Experimental results

Experiment gives AsSe (amorphous) a microindentation hardness of 97 kgf/mm².

Experiments find that HfB2 (load 30 g) has a microindentation hardness of 2900 kgf/mm².

Experiments find that La3Si2 has a microindentation hardness of 525 kgf/mm².

Experiments find that KCl0.94Br0.06 has a microindentation hardness of 14.6 kgf/mm².

Experiments find that CoTe2 has a microindentation hardness of 300 kgf/mm².

Experiment gives Fe3C (orthorhombic, 50 gf load, approximate) a microindentation hardness of 800 kgf/mm².

Experiment gives MoSi2 (100 g load, 293 K) a microindentation hardness of 1290 kgf/mm².

Experiments find that Al8Mg5 (polycrystal, β, 50 g load) has a microindentation hardness of 220 kgf/mm².